| composition | linear thermal expansion coefficient [10⁻⁶/K], measured |
|---|---|
| Sn (tetragonal, along c, 293 K) | 32.5 |